{"formula": "Al6Si2O13 (ceramic, mullite, 1273 K)", "source": "measured", "thermal conductivity [W/(m K)]": 3.98}
{"formula": "SiO2 (quartz, along c, 298 K)", "source": "measured", "thermal conductivity [W/(m K)]": 11.3}
{"formula": "Bi2Te3 (approximate, p- and n-type, 298 K)", "source": "measured", "thermal conductivity [W/(m K)]": 1.9}
{"formula": "Ag (99.99+% pure, 1073 K)", "source": "measured", "thermal conductivity [W/(m K)]": 370}